{"formula": "Pb5(VO4)3Cl (at 589 nm, vanadinite, greatest principal value)", "source": "lab-measured", "refractive index": 2.416}
{"formula": "ZnSe (film, near-IR)", "source": "lab-measured", "refractive index": 2.42}
{"formula": "InP (bulk)", "source": "lab-measured", "refractive index": 3.5}
{"formula": "MgO (at 361.17 nm, 296.45 K)", "source": "lab-measured", "refractive index": 1.7732}
{"formula": "CaSO4(H2O)2 (at 434 nm, gypsum, least principal value)", "source": "lab-measured", "refractive index": 1.5303}
{"formula": "NaCl (at 760 nm)", "source": "lab-measured", "refractive index": 1.537}
{"formula": "Be3Al2Si6O18 (P6/mcc, at 589 nm, beryl, in the basal plane)", "source": "lab-measured", "refractive index": 1.589}
{"formula": "CaB2Si2O8 (Pnma, at 589 nm, danburite, greatest principal value)", "source": "lab-measured", "refractive index": 1.636}
{"formula": "LaF3 (film, at 1500 nm, indicative, varies with preparation)", "source": "lab-measured", "refractive index": 1.576}
{"formula": "NaAlSi3O8 (at 589 nm, high-temperature albite, synthetic, greatest principal value)", "source": "lab-measured", "refractive index": 1.534}
{"formula": "Hg2Cl2 (at 589 nm, tetragonal, lower of two listed values)", "source": "lab-measured", "refractive index": 1.97}
{"formula": "Cu (at 729 nm)", "source": "lab-measured", "refractive index": 0.22}
{"formula": "CaMg(CO3)2 (dolomite, orientation-averaged, visible, relative to air)", "source": "lab-measured", "refractive index": 1.64}
{"formula": "BaF2 (at 3000 nm)", "source": "lab-measured", "refractive index": 1.46}
{"formula": "Mn(OH)2 (at 589 nm, pyrochroite, along c)", "source": "lab-measured", "refractive index": 1.68}
{"formula": "NH4H2AsO4 (at 1000 nm, in the basal plane)", "source": "lab-measured", "refractive index": 1.5583}